Values from experiment

compound	heat of fusion (experimental) [kJ/mol]
TlSe	20
PbSiO3 (β)	26
TaBr5	46
MgCl2 (987 K)	43
Se	6.7
K3PO4	37
Mg(PO3)2	81
Re	38
LiF (cubic)	27
Ag2SO4	18
V2O5 (orthorhombic)	65
ReF6	4.6
Cu	13
K (bcc)	2.3
SnBr2	17
Nb	31
FeI2	45
H2S	2.4
Th	14
Yb	7.7
Cs2SO4	40
Mg2SiO4 (forsterite)	142
Bi	11
Na2S2O7	41
Sn (white tin)	7
Al	11
MnF2	29
Al2O3 (R-3c, corundum, at 2327 K, from fits to measured enthalpies)	111
NaBO2	34
Re	34
NaCl	28
Ni (cubic)	17